As measured, Si3N4 (ceramic) is found to have a transverse speed of sound of 6000 m/s.
As measured, LiNbO3 (along c, 298 K) is found to have a transverse speed of sound of 3562 m/s.
As measured, PbTe (Fm-3m, rock salt, along [100], 300 K) is found to have a transverse speed of sound of 1277 m/s.
Ta4AlC3 (β) was studied experimentally, and its transverse speed of sound equals 3150 m/s.
As measured, Zn4Si2O7(OH)2(H2O) (hemimorphite, single observed shear mode, near a-c plane; along = direction cosines, along [-0.102,-0.012,-0.995], 298 K) is found to have a transverse speed of sound of 3367 m/s.
As measured, Si (polarised along [001], any propagation direction in (001) plane, along [100]) is found to have a transverse speed of sound of 5843 m/s.
LiNbO3 (along 163° rotated Y) was studied experimentally, and its transverse speed of sound equals 4480 m/s.
Ru (polycrystal, 293 K) was studied experimentally, and its transverse speed of sound equals 3668 m/s.
O2 (polycrystal, γ, 48 K) was studied experimentally, and its transverse speed of sound equals 431 m/s.
As measured, Mn (I-43m, A12) is found to have a transverse speed of sound of 3280 m/s.
As measured, Ti2AlC (211 MAX phase) is found to have a transverse speed of sound of 5400 m/s.
TeO2 (paratellurite, polarised [001], from elastic constants and density, along [110]) was studied experimentally, and its transverse speed of sound equals 2100 m/s.